{"formula": "Ca2Al(PO4)2(OH) (P21/m, at 589 nm, bearthite, greatest principal value)", "source": "experimental", "refractive index": 1.696}
{"formula": "K2MgSi3O8 (at 589 nm, along c)", "source": "experimental", "refractive index": 1.524}
{"formula": "GeTe (amorphous, film, at 650 nm)", "source": "experimental", "refractive index": 3.6}
{"formula": "CaPt(CN)4(H2O)5 (at 589 nm, middle principal value, 298 K)", "source": "experimental", "refractive index": 1.644}
{"formula": "Al2O3 (sapphire, approximate, birefringence neglected)", "source": "experimental", "refractive index": 1.76}
{"formula": "Si3N4 (amorphous, film, typical passivation layer)", "source": "experimental", "refractive index": 1.9}
{"formula": "Au (at 206 nm)", "source": "experimental", "refractive index": 1.16}
{"formula": "Ni6Fe2SO4(OH)16(H2O)4 (at 589 nm, honessite)", "source": "experimental", "refractive index": 1.615}
{"formula": "LiNbO3 (at 1500 nm, approximate)", "source": "experimental", "refractive index": 2.2}
{"formula": "NaF (film, vacuum-evaporated coating, approximate, visible light)", "source": "experimental", "refractive index": 1.29}
{"formula": "Mg3Al2(SiO4)3 (Ia-3d, at 589 nm, garnet (pyrope), pure synthetic)", "source": "experimental", "refractive index": 1.714}
{"formula": "ZnO (typical value, in the basal plane)", "source": "experimental", "refractive index": 1.94}